Measured properties

[experimental] Ce (γ, 298 K): Poisson's ratio = 0.24
[experimental] KCl (treated as isotropic solid): Poisson's ratio = 0.25
[experimental] Si3N4 (ceramic, sintered): Poisson's ratio = 0.2
[experimental] FeBO3 (trigonal, Hill average of single-crystal stiffnesses, 298 K): Poisson's ratio = 0.28
[experimental] V (bcc): Poisson's ratio = 0.36
[experimental] Nb (bcc): Poisson's ratio = 0.38
[experimental] BaB2O4 (β): Poisson's ratio = 0.41
[experimental] ZrO2 (P21/c, baddeleyite): Poisson's ratio = 0.337